Reported measurements

Ba(IO3)2 (monoclinic) was studied experimentally, and its unit cell equals a = 13.638 Å. As measured, Si (P63/mmc, Si(IV), hexagonal hP4, metastable phase, 293 K) is found to have a unit cell of a = 3.8 Å, c = 6.28 Å. AuCu (oI40) was studied experimentally, and its unit cell equals a = 3.676 Å. As measured, Cu12As4S13 (tetrahedrite) is found to have a unit cell of a = 10.19 Å.